- Au: thermal conductivity (measured) 312.8 W/(m K)
- CaMoO4 (tetragonal, along a, 300 K): thermal conductivity (measured) 4 W/(m K)